Laboratory data

ZnS by measurement -> linear thermal expansion coefficient 6.6 10⁻⁶/K
Si3N4 (ceramic, substrate ceramic, density 3.22 g/cm3) by measurement -> linear thermal expansion coefficient 2.6 10⁻⁶/K
UO2 (approximate mean value, 273 to 1273 K) by measurement -> linear thermal expansion coefficient 10 10⁻⁶/K
SrFeSn(PO4)3 (powder, NZP type, along c, 298 to 1073 K) by measurement -> linear thermal expansion coefficient 0.56 10⁻⁶/K